{"formula": "ZrO2 (tetragonal, fluorite-type pseudocubic cell)", "source": "measured", "unit cell": "a = 5.05 Å, c = 5.18 Å"}